Measured properties

Experiment gives Ta (bulk) a superconducting temperature of 4.5 K.
Experiment gives Ta10Mo5W30Re35Ru20C20 (cubic beta-Mn type) a superconducting temperature of 5.3 K.
Experiments find that TmRh4B4 (Ccce, orthorhombic LuRh4B4 type) has a superconducting temperature of 5.4 K.
Experiments find that NbOs (I-43m, alpha-Mn type, cI58) has a superconducting temperature of 2.9 K.